{"formula": "CdS (purest material, drift, 300 K)", "source": "measured", "electron mobility [cm²/(V s)]": 300}
{"formula": "Ba0.06Yb0.09Co3.95Fe0.05Sb12 (Im-3, 3.6e+20 carriers per cm³, filled skutterudite, n-type, 298 K)", "source": "measured", "electron mobility [cm²/(V s)]": 27.1}